Measured properties

formula	Young's modulus (experimental) [GPa]
Ti (polycrystal, commercially pure, 298 K)	104
Si (polycrystal, polysilicon)	161
YBa2Cu3O7 (orthorhombic, TSMG-textured, 300 K)	189
Au (film, film about 1 um thick)	74